Q: What refractive index has been measured for Na3PO4(H2O)6 (at 589 nm, greatest principal value)?
A: 1.477.

Q: What refractive index has been measured for GaP (near or beyond band gap)?
A: 3.2.

Q: What refractive index has been measured for GaP (near band-gap wavelength)?
A: 3.45.

Task: give the experimental result for PbS2O6(H2O)4 (at 492 nm, rhombohedral, along c).
Answer: refractive index 1.6672